Experiments find that CePtSi has a Curie-Weiss temperature of -47 K.

Experiment gives SmCu4Al8 (I4/mmm, ThMn12 type) a Curie-Weiss temperature of -40 K.

Experiment gives Cr(NH3)6I2 a Curie-Weiss temperature of 0 K.

Experiment gives EuRh2Ge2 a Curie-Weiss temperature of 13 K.

Experiment gives BiMnO3 (monoclinic distorted perovskite) a Curie-Weiss temperature of 110 K.

Experiments find that Gd (P63/mmc, hcp) has a Curie-Weiss temperature of 317 K.

Experiments find that UNi0.8Fe0.2Al (P-62m, powder, ZrNiAl type, modified Curie-Weiss fit above 50 K) has a Curie-Weiss temperature of -41.5 K.

Experiment gives Gd2O3 (bulk) a Curie-Weiss temperature of -16.3 K.